Fe2TiO5 has an energy gap of about 2.2 eV.

Re24Ti5 is metallic, so its energy gap is 0 eV.

TiB is a metallic conductor, and has no energy gap.

Another example is MgTiO3, with an energy gap of 3.7 eV.

It takes approximately 2.5 eV to lift an electron across the energy gap of Bi6Fe2Ti3O18.

For Ti3Bi, the energy gap is zero.